Task: give the experimental result for Ce0.8Sm0.16Ca0.03Ba0.01O1.88 (ceramic, total conductivity in air, oxygen content nominal, for O, 873 to 1173 K).
Answer: activation energy of ionic conduction 0.8 eV

Task: give the experimental result for (CeO2)0.89(La2O3)0.11 (for O).
Answer: activation energy of ionic conduction 0.91 eV

Q: What activation energy of ionic conduction has been measured for BaCe0.95Eu0.05O3 (ceramic, perovskite, bulk (grain interior) proton conduction in humid air, fit to sigma*T, oxygen-deficient O3-delta, for H)?
A: 0.56 eV.

Q: What activation energy of ionic conduction has been measured for La0.9Sr0.1Ga0.8Mg0.2O2.85 (ceramic, perovskite, total conductivity, other of two regimes either side of a bend near 600 C, for O)?
A: 1.1 eV.